Measured properties

Measurements on ZnO (P63mc, wurtzite, averaged over both directions) yield a bulk plasmon energy of 18 eV.
By experiment, one obtains for GaN (film) a bulk plasmon energy of 19 eV.
By experiment, one obtains for NbS2 (pi plasmon only, q perpendicular to c, in the basal plane) a bulk plasmon energy of 8.7 eV.
By experiment, one obtains for C (graphite, higher-energy of two plasmon peaks) a bulk plasmon energy of 27 eV.